Measured properties

RbCl (8-coordinate, high-pressure phase) was studied experimentally, and its bulk modulus equals 17.9 GPa.
Al (face-centered cubic) was studied experimentally, and its bulk modulus equals 72.16 GPa.
As measured, CaSO4(H2O)2 (gypsum) is found to have a bulk modulus of 47 GPa.
As measured, BP (polycrystal, 298 K) is found to have a bulk modulus of 175 GPa.
As measured, GaP (adiabatic) is found to have a bulk modulus of 89.8 GPa.
Pb (fcc, derived from measured single-crystal elastic constants, 298 K) was studied experimentally, and its bulk modulus equals 43 GPa.
CsCl (Pm-3m, CsCl type, adiabatic, 298 K) was studied experimentally, and its bulk modulus equals 18.09 GPa.
As measured, Th (isothermal, 298 K) is found to have a bulk modulus of 54.3 GPa.